Values from experiment

compound, source, Young's modulus [GPa]
"Si (p-type, 0.078 ohm m, along [111])", lab-measured, 187
Li (bcc), lab-measured, 12
Zn (polycrystal), lab-measured, 99
"Si3N4 (amorphous, film)", lab-measured, 216
"Mg3Si2O5(OH)4 (chrysotile, asbestos fibre, tensile)", lab-measured, 160
"BeO (ceramic, 773 K)", lab-measured, 300
"SiO2 (MFI zeolite, microporous zeolite)", lab-measured, 54
"SiO2 (amorphous, film, TEOS-deposited oxide, calibrated against thermal SiO2 taken as 70 GPa, 298 K)", lab-measured, 57
"Ta0.99O0.01 (oxygen in solution in Ta, from smoothed data)", lab-measured, 188
"C (polycrystal, diamond, synthetic)", lab-measured, 925
Ca, lab-measured, 20
"Ge (Fd-3m, diamond, in the (111) plane)", lab-measured, 137
"B (fibre, typical value)", lab-measured, 393
Pd80P20 (amorphous), lab-measured, 80
TaN (hcp), lab-measured, 576
Ag (electrodeposit), lab-measured, 76